Values from experiment

Task: give the experimental result for Cd2SnO4 (film, derived from measured valence offset and band gaps, with ZnS, ZnS's edge is higher, 298 K).
Answer: size of the conduction band offset 2.4 eV

Task: give the experimental result for Si (thermally oxidised Si interface, with SiO2, SiO2's edge is higher, 298 K).
Answer: size of the conduction band offset 3.2 eV

Task: give the experimental result for CdTe (amorphous Si on cleaved CdTe, with Si).
Answer: size of the conduction band offset 0.42 eV

Task: give the experimental result for CdSe (amorphous Ge on cleaved CdSe, staggered gaps, with Ge, Ge's edge is higher).
Answer: size of the conduction band offset 0.23 eV